Measured properties

Co (room temperature or 0-100 C mean) was studied experimentally, and its heat capacity equals 25 J/(mol K).